## USb (antiferromagnetic, for U)
Lab-measured results
ordered moment: 2.82 μB

## TmVO3 (distorted perovskite, for V, 4.2 K)
Lab-measured results
ordered moment: 1.2 μB

## UAs (for U, 78 K)
Lab-measured results
ordered moment: 1.89 μB

## FeCo (Pm-3m, ordered CsCl type, approximate, for Fe)
Lab-measured results
ordered moment: 3.05 μB